{"formula": "K2CuCl4(H2O)2", "source": "experimental", "standard entropy [J/(mol K)]": 355}
{"formula": "Cu2S (298 K)", "source": "experimental", "standard entropy [J/(mol K)]": 116}
{"formula": "NH4Cl (cubic, 298 K)", "source": "experimental", "standard entropy [J/(mol K)]": 95}
{"formula": "MgBr2(H2O)6 (298 K)", "source": "experimental", "standard entropy [J/(mol K)]": 397}